{"formula": "Bi2.14Sr1.77Ca0.92Cu2O8 (Tc 93 K, along b, 125 K)", "source": "experimental", "resistivity [μΩ cm]": 200}
{"formula": "Ag (soft (annealed), approximate, 298 K)", "source": "experimental", "resistivity [μΩ cm]": 1.6}
{"formula": "Fe0.942Si0.058 (3 wt% Si)", "source": "experimental", "resistivity [μΩ cm]": 45}
{"formula": "MnBi (P63/mmc, low-temperature phase, NiAs type, 298 K)", "source": "experimental", "resistivity [μΩ cm]": 55}